Measured properties

When Fe0.951Mn0.049 (polycrystal, for Fe, 1263 to 1573 K) is measured, the activation energy of diffusion is 255 kJ/mol.
When Nb2O5 (for O) is measured, the activation energy of diffusion is 209.34 kJ/mol.
Researchers measured CaTiO3 (perovskite, nominally dry, for O) and found that its activation energy of diffusion is 313 kJ/mol.
When Fe (γ, chemical diffusion, solid solution range, for S, 1473 to 1625 K) is measured, the activation energy of diffusion is 223.6 kJ/mol.
Researchers measured Ta (below 600 K, for D) and found that its activation energy of diffusion is 15.5 kJ/mol.
Researchers measured Er (for Er) and found that its activation energy of diffusion is 302 kJ/mol.
When Au (9 at.% Ag, for Ag, 1120 to 1270 K) is measured, the activation energy of diffusion is 159 kJ/mol.
Researchers measured GaAs (for As) and found that its activation energy of diffusion is 308.7 kJ/mol.
When Fe0.905O (52.5 at% O, for Fe, 973 to 1373 K) is measured, the activation energy of diffusion is 127 kJ/mol.
When Sn (for Cd, along [100], 460 to 500 K) is measured, the activation energy of diffusion is 113 kJ/mol.
When Ce (Im-3m, δ, bcc, for Ce) is measured, the activation energy of diffusion is 90 kJ/mol.
When Mg (P63/mmc, hcp, for Mg, along c) is measured, the activation energy of diffusion is 134.7 kJ/mol.
Researchers measured Fe (α (bcc), for C) and found that its activation energy of diffusion is 84 kJ/mol.
Researchers measured Na (Im-3m, A2, representative literature value, for Na) and found that its activation energy of diffusion is 45 kJ/mol.
When NiSb (polycrystal, γ, for Ni, 860 to 1373 K) is measured, the activation energy of diffusion is 161 kJ/mol.
Researchers measured ZrO2 (representative literature value, for O) and found that its activation energy of diffusion is 117 kJ/mol.
Researchers measured Hf (α (hexagonal), for Hf, along c, 1470 to 1883 K) and found that its activation energy of diffusion is 370.1 kJ/mol.
When Cu0.72Zn0.28 (α, chemical interdiffusion coefficient, for Zn, 973 to 1183 K) is measured, the activation energy of diffusion is 172.9 kJ/mol.
Researchers measured Nb (for U, 1993 to 2373 K) and found that its activation energy of diffusion is 321.3 kJ/mol.
When NaCl (Fm-3m, rock salt, for Cl) is measured, the activation energy of diffusion is 245 kJ/mol.
When Fe0.9Ni0.1 (polycrystal, chemical interdiffusion coefficient, for Ni, 1193 to 1573 K) is measured, the activation energy of diffusion is 247.8 kJ/mol.
When Au (polycrystal, for Sn, 970 to 1268 K) is measured, the activation energy of diffusion is 143.3 kJ/mol.
When Al0.2529Ni0.7471 (polycrystal, for Ni, 1273 to 1623 K) is measured, the activation energy of diffusion is 303.1 kJ/mol.
Researchers measured W (for Co, 1365 to 1533 K) and found that its activation energy of diffusion is 418 kJ/mol.